Gap
- thallium(I) bromide (TlBr): 2.68 eV
- chromium sulfide bromide (CrSBr): 1.5 eV